Reported measurements

[measured] NaF (analysis without long-range electrostatic interactions, for F): vacancy migration energy = 1.54 eV
[measured] Ag (Fm-3m, fcc): vacancy migration energy = 0.64 eV
[measured] AgCl (for Ag): vacancy migration energy = 0.31 eV
[measured] Ag0.7Zn0.3 (α): vacancy migration energy = 0.52 eV
[measured] KBr (from doped material, for Br): vacancy migration energy = 0.92 eV
[measured] Ge (neutral vacancy, 420 to 620 K): vacancy migration energy = 0.52 eV
[measured] LiI (positive ion vacancy, for Li): vacancy migration energy = 0.38 eV
[measured] KBr (cation vacancy, for K): vacancy migration energy = 0.64 eV
[measured] Al2O3 (for Al, 1943 to 2173 K): vacancy migration energy = 2.2 eV
[measured] NaCl (single vacancy mechanism, for Cl): vacancy migration energy = 0.86 eV
[measured] KCl (doped material, for Cl): vacancy migration energy = 0.9 eV
[measured] Cu: vacancy migration energy = 0.8 eV